Measured properties

According to lab measurements, Si (polarised along [110], along [001], 298 K) has a transverse speed of sound of 5.8446 km/s. In the laboratory, MnO (Fm-3m, rock salt, Hill average from single-crystal constants, 280 K) shows a transverse speed of sound of 3.587 km/s. In the laboratory, (Mn0.04Fe0.77Mg0.12Ca0.08)3Al2Si3O12 (Ia-3d, garnet, displacement along [001], along [110]) shows a transverse speed of sound of 4.5 km/s. According to lab measurements, Mg0.85Fe0.15SiO3 (orthopyroxene, displacement along [001], along [100]) has a transverse speed of sound of 4.78 km/s.